When Pt (purity at least 99.9%, 80 K) is measured, the thermal conductivity is 0.84 W/(cm K). When Ru (P63/mmc, hcp, 273 to 373 K) is measured, the thermal conductivity is 1.046 W/(cm K). When Mg (293 K) is measured, the thermal conductivity is 1.574 W/(cm K). Researchers measured SiC (P63mc, 6H, n-type, N impurity 1e17 per cm3, in the basal plane, 205 K) and found that its thermal conductivity is 9 W/(cm K). When KH2PO4 (tetragonal, along c, 191.9 K) is measured, the thermal conductivity is 0.0167 W/(cm K). When Sn (in the basal plane, 273.2 K) is measured, the thermal conductivity is 0.759 W/(cm K). When Al2SiO4F2 (topaz, natural Brazil topaz, some OH may replace F, along a, 416.8 K) is measured, the thermal conductivity is 0.128 W/(cm K). Researchers measured WC (293 K) and found that its thermal conductivity is 1.17 W/(cm K). Researchers measured Si (high purity, 1000 K) and found that its thermal conductivity is 0.31 W/(cm K). When Y3Al5O12 (193 K) is measured, the thermal conductivity is 0.225 W/(cm K). When InSb (total, n-type, resistivity 4.5e-4 ohm cm, 773 K) is measured, the thermal conductivity is 0.075 W/(cm K). When ZnO (ceramic, sintered, density 5.28 g/cm3, 343 K) is measured, the thermal conductivity is 0.263 W/(cm K). When Cu (from measured thermal diffusivity and literature heat capacity, 298 K) is measured, the thermal conductivity is 3.93 W/(cm K). When InSb (F-43m, zincblende, 77 K) is measured, the thermal conductivity is 1.1 W/(cm K). Researchers measured Ti0.01Mg0.73Fe0.33Al1.93O4 (Fd-3m, spinel, 110 K) and found that its thermal conductivity is 0.04 W/(cm K). Researchers measured Y3Fe5O12 (garnet, 100 K) and found that its thermal conductivity is 0.26 W/(cm K). When Al (Fm-3m, fcc, fully annealed, high purity, 273.2 K) is measured, the thermal conductivity is 2.36 W/(cm K). Researchers measured C (Fd-3m, diamond, type IIb, provisional value, 373.2 K) and found that its thermal conductivity is 10.2 W/(cm K). Researchers measured C (graphite, pyrolytic graphite, in the basal plane, 1300 K) and found that its thermal conductivity is 4 W/(cm K). When Au (purity at least 99.9%, 3 K) is measured, the thermal conductivity is 13.1 W/(cm K). When C (Fd-3m, diamond, type IIa, unirradiated, 450 K) is measured, the thermal conductivity is 12.3 W/(cm K). Researchers measured GaN (300 K) and found that its thermal conductivity is 2 W/(cm K). When Zr (273 K) is measured, the thermal conductivity is 0.23 W/(cm K). Researchers measured GaP (p-type, 300 K) and found that its thermal conductivity is 1 W/(cm K). When C (Fd-3m, film, diamond, CVD, defective, Raman line FWHM 12.2 cm-1) is measured, the thermal conductivity is 3.6 W/(cm K). Researchers measured KBr0.495Cl0.505 (5.2 K) and found that its thermal conductivity is 0.302 W/(cm K). Researchers measured CdSe (P63mc, wurtzite, 300 K) and found that its thermal conductivity is 0.09 W/(cm K). When ZnFe2O4 (ceramic, sintered at 1300 C, 463 K) is measured, the thermal conductivity is 0.041 W/(cm K). Researchers measured InSb (300 K) and found that its thermal conductivity is 0.18 W/(cm K). Researchers measured H2O (ordinary hexagonal ice, approximate, 100 K) and found that its thermal conductivity is 0.075 W/(cm K). Researchers measured Au (Fm-3m, fcc) and found that its thermal conductivity is 3.098 W/(cm K). Researchers measured BaTiO3 (polycrystal, 200 K) and found that its thermal conductivity is 0.055 W/(cm K).